As measured, Mn3Zn0.85Si0.15N (polycrystal, antiperovskite, mean below 150 K) is found to have a linear thermal expansion coefficient of 1.37 10⁻⁶/K.